Measured properties

Fe (α, after electron irradiation, from stored energy per resistivity recovery, for Fe) was studied experimentally, and its Frenkel pair formation energy equals 6.3 eV.
AgBr (for Ag, 473 to 563 K) was studied experimentally, and its Frenkel pair formation energy equals 1.2 eV.
BaF2 (for F) was studied experimentally, and its Frenkel pair formation energy equals 1.8 eV.
PbF2 (Fm-3m, fluorite, anion Frenkel pair, from intrinsic and extrinsic slopes, for F) was studied experimentally, and its Frenkel pair formation energy equals 0.92 eV.
AgBr (for Ag) was studied experimentally, and its Frenkel pair formation energy equals 1.2 eV.
AgCl (corrected for defect association, for Ag) was studied experimentally, and its Frenkel pair formation energy equals 1.4 eV.
CaF2 (Fm-3m, fluorite, anion Frenkel pair enthalpy, for F) was studied experimentally, and its Frenkel pair formation energy equals 2.7 eV.
AgCl (cation Frenkel defect, for Ag) was studied experimentally, and its Frenkel pair formation energy equals 1.4 eV.